Band gap
- Tl2Ge2Se5: 2.0 eV
- CuTlTe2: 0.9 eV
- thallium vanadium sulfide (Tl3VS4): 1.8 eV
- thallium indium sulfide (TlInS2): 2.2 eV
- Tl3SbS3: 1.8 eV
- Tl2GeS3: 2.3 eV